Experimental results

Q: What electron mass has been measured for PbSe (band curvature mass, one valley, longitudinal, 298 K)?
A: 0.085 m_e.

Task: give the experimental result for Si (transverse, 300 K).
Answer: electron mass 0.1905 m_e